## SiC (ceramic, 100 g load, mixed 4H/6H, powder with 1.69 wt% O)
Lab-measured results
Knoop hardness: 28.59 GPa

## SiC (ceramic, reaction bonded, sintered)
Lab-measured results
Knoop hardness: 19.8 GPa

## C (Fd-3m, (111) face, diamond, Type II, along [11-2])
Lab-measured results
Knoop hardness: 107.8 GPa

## TiC (approximate, stoichiometric TiC, 298 K)
Lab-measured results
Knoop hardness: 24 GPa

## SiC (ceramic, 300 g load, mixed 4H/6H, powder with 3.36 wt% O, 3.15 g/cm3)
Lab-measured results
Knoop hardness: 22.14 GPa

## As2Se3 (amorphous)
Lab-measured results
Knoop hardness: 1.04 GPa

## SiC (ceramic, 2 kg load, commercial armor ceramic, density 3.22 g/cm3)
Lab-measured results
Knoop hardness: 18.7 GPa

## SiC (ceramic, 100 g load, mixed 4H/6H, powder with 3.36 wt% O, 3.15 g/cm3)
Lab-measured results
Knoop hardness: 26.93 GPa

## SiO2 (amorphous)
Lab-measured results
Knoop hardness: 7.8 GPa

## BN (F-43m, (111) face, zincblende, load 4.9 N, along [11-2], 298 K)
Lab-measured results
Knoop hardness: 41.5 GPa

## CaF2 (Fm-3m, (001) face, fluorite, along [100], 298 K)
Lab-measured results
Knoop hardness: 1.78 GPa

## Ge28Sb12Se60 (amorphous)
Lab-measured results
Knoop hardness: 1.13 GPa

## GaN (F-43m, film, zincblende, film on (001) Si, substrate contribution removed by deconvolution)
Lab-measured results
Knoop hardness: 11.6 GPa

## TiN (film, 5.0 um ion-beam-assisted film on high-speed steel, 20 g load)
Lab-measured results
Knoop hardness: 35.6 GPa

## WB
Lab-measured results
Knoop hardness: 25.5 GPa

## LaB6 ((100) face, load 1.96 N, flux-grown, long indenter diagonal along [010], along [010])
Lab-measured results
Knoop hardness: 19.42 GPa